composition	Debye temperature (experimental) [K]
TaSi2 (Bloch-Grüneisen fit, current along given direction, along [0001], resistivity)	366
Cr (fitted from about one third of Debye temperature up to it, resistivity)	485
Cu (fcc, at T near the Debye temperature, diffraction)	307
C8K (calorimetric)	393.5
MoS2 (determined at T about half the Debye temperature, calorimetric)	290
W (fit at T near theta/2, calorimetric)	315
Ca (from low-temperature T^3 heat capacity, calorimetric)	229
Mo (bcc)	380
GdZn (Pm-3m, CsCl type, diffraction, 298 K)	108
AgCl (elastic)	143
Ni (approximate, fit to specific heat, calorimetric)	375
Ba8Ag6Ge40 (diffraction)	240
Be (Bloch-Grüneisen fit, high-temperature value (theta/3 to theta), resistivity)	1240
Pt (high-temperature value, from half the Debye temperature up to it, calorimetric)	225
Al2O3 (corundum)	1034
Cu (Bloch-Grüneisen fit over lower temperatures, resistivity)	333